Experimental results

Experiments find that Bi2Te3 (in the basal plane, 293 K) has a hole mobility of 510 cm²/(V s). Experiments find that GaSb (purest material, drift, 300 K) has a hole mobility of 1000 cm²/(V s). Experiments find that GaAs (film, 2.3e+17 carriers per cm³, p-type, residual carbon doping, Hall, 300 K) has a hole mobility of 250 cm²/(V s). Experiment gives Cu2O (film, 1e+14 carriers per cm³, sputtered on buffer layer, annealed at 600 C, optimum oxygen flow) a hole mobility of 256 cm²/(V s). Experiment gives Si (Fd-3m, diamond, undoped, low field, 298 K) a hole mobility of 450 cm²/(V s). Experiment gives Hg0.7Cd0.3Te (film, p-type epitaxial layer, Hall, 30 K) a hole mobility of 400 cm²/(V s).